Reported measurements

composition, source, heat capacity [J/(mol K)]
NaOH (298.15 K), experimental, 60
"Sn (white, 291 K)", experimental, 26